Table 6. Bandgap of some solids
Material	Eg (eV)
Li2CuMo2O8	1.54
Bi2InNbO7	2.7